Values from experiment

- Fe1.4Ni1.3Sn0.3O4 (Fd-3m, powder, spinel): unit cell (measured) a = 8.395 Å